$E_g$(CuCl) = 3.4 eV. It takes 2.45 eV to lift an electron across the band gap of Cu2CdSiS4.